- YB4: Seebeck coefficient (measured) -7.2 μV/K
- Sb (mean over range; scale has Pb near zero, 273 to 373 K): Seebeck coefficient (measured) 43 μV/K
- PtSb2 (Pa-3, pyrite, Te doped, net donor density about 1e17 cm-3, compensation about 0.8, 100 K): Seebeck coefficient (measured) 0 μV/K
- MgAg0.97Sb0.99 (polycrystal, 2.7e+19 carriers per cm³, α, p-type, nanostructured, hot pressed, heated sample, 300 K): Seebeck coefficient (measured) 255.8 μV/K